Laboratory data

- Na (heat of atomization at 25 C, 298 K): cohesive energy (lab-measured) 26 kcal/mol
- Tm (heat of formation of gaseous atoms): cohesive energy (lab-measured) 56 kcal/mol
- ZnO: cohesive energy (lab-measured) 174 kcal/mol
- Fe (heat of formation of gaseous atoms): cohesive energy (lab-measured) 100 kcal/mol
- Ni (latent heat of vaporization): cohesive energy (lab-measured) 98 kcal/mol
- Mg (P63/mmc, hcp, heat of sublimation): cohesive energy (lab-measured) 36 kcal/mol
- AlP (four-coordinate structure): cohesive energy (lab-measured) 193 kcal/mol
- Ag (corrected to 0 K, 0 K): cohesive energy (lab-measured) 64 kcal/mol
- Fe (γ, standard sublimation enthalpy): cohesive energy (lab-measured) 95 kcal/mol
- Si (heat of atomization, 300 K): cohesive energy (lab-measured) 108 kcal/mol
- TiN: cohesive energy (lab-measured) 305 kcal/mol
- K (enthalpy of atomisation at 298 K, 298.15 K): cohesive energy (lab-measured) 21 kcal/mol